Experimental results

| composition | thermal conductivity [W/(m K)], lab-measured |
|---|---|
| Zr (293 K) | 21.9 |
| Cu26Nb2Ge6S32 (lattice part) | 0.51 |
| Cu (255 K) | 398 |
| LiF (typical value, depends on purity and specimen size, 1 K) | 10 |
| CaCO3 (calcite, in the basal plane, 273 K) | 4.6 |
| Be3Al2Si6O18 (P6/mcc, beryl, natural aquamarine, along c, 422 K) | 5.4 |
| GaAs (2e+16 carriers per cm³, n-type, carriers at 77 K, 80 K) | 270 |
| TiO2 (ceramic, sintered, 0% porosity, 1500 K) | 3 |